{"formula": "Au (fcc, load along [110], transverse strain along [1-10]; from measured elastic constants, along [110], 300 K)", "source": "lab-measured", "Poisson's ratio": -0.032}
{"formula": "C (Fd-3m, diamond, nu21, cube axes, along [100])", "source": "lab-measured", "Poisson's ratio": 0.104}
{"formula": "Ti3AlC2 (312 MAX phase)", "source": "lab-measured", "Poisson's ratio": 0.2}
{"formula": "Pt (fcc, 293 K)", "source": "lab-measured", "Poisson's ratio": 0.39}
{"formula": "Sm (α, 298 K)", "source": "lab-measured", "Poisson's ratio": 0.274}
{"formula": "MgAl2O4 (isotropic aggregate average, 500 K)", "source": "lab-measured", "Poisson's ratio": 0.279}
{"formula": "ZrO2 (ceramic, pure zirconia, density 5.4 g/cm3)", "source": "lab-measured", "Poisson's ratio": 0.27}
{"formula": "CsCl (Pm-3m, polycrystal, CsCl structure, Voigt-Reuss-Hill average of single-crystal constants, 298 K)", "source": "lab-measured", "Poisson's ratio": 0.27}
{"formula": "TiB2 (ceramic, 0.16 wt% Ni added, density 4.56 g/cm3, 6.0 um grains)", "source": "lab-measured", "Poisson's ratio": 0.11}
{"formula": "Mo (polycrystal, powder metallurgy, static, 298 K)", "source": "lab-measured", "Poisson's ratio": 0.324}
{"formula": "B4C (ceramic, hot pressed)", "source": "lab-measured", "Poisson's ratio": 0.17}
{"formula": "U (polycrystal, alpha, 297 K)", "source": "lab-measured", "Poisson's ratio": 0.24}
{"formula": "Fe (polycrystal, electrolytic)", "source": "lab-measured", "Poisson's ratio": 0.29}
{"formula": "Bi0.5Sb1.5Te3 (polycrystal, zone melted, normal to growth direction)", "source": "lab-measured", "Poisson's ratio": 0.36}
{"formula": "Pb5(SiO4)(VO4)2 (hexagonal, Hill average from measured single-crystal stiffnesses, 298 K)", "source": "lab-measured", "Poisson's ratio": 0.292}
{"formula": "AgCl0.787Br0.213 (Fm-3m, rock salt, Hill average of single-crystal constants, 298 K)", "source": "lab-measured", "Poisson's ratio": 0.409}